Researchers measured TiN (film, hard coating) and found that its hardness is 2500 kgf/mm².